Experimental results

compound	unit cell (measured)
Li3AmO4 (powder, Li3UO4 type, tetragonal)	a = 4.46 Å, c = 8.36 Å
Mn4Si (octagonal quasicrystal, period along eightfold axis)	c = 6.2 Å
Ce(SO4)2	a = 9.32 Å, b = 8.89 Å, c = 13.39 Å
Pb2F2O (P42/nmc)	a = 8.15 Å, c = 5.72 Å